| Crystal | $E_g$ (eV) |
|---|---|
| K₂La₂Ti₃O₁₀ | 3.6 |
| LaIrSi | 0 |